Laboratory data

[measured] Pb (ideal resistivity, 150 K): resistivity = 9.9 μΩ cm